Measured properties

Experiment gives HfO2 (high-k gate stack on Si, with Si, Si's edge is higher) a size of the valence band offset of 3.04 eV. Experiment gives AlN ((0001) face, InN on AlN(0001), with InN) a size of the valence band offset of 1.52 eV. Experiments find that La2O3 (MBE La2O3, with GaN, GaN's edge is higher) has a size of the valence band offset of 0.63 eV. Experiment gives ZnSe (with GaAs, GaAs's edge is higher) a size of the valence band offset of 0.95 eV.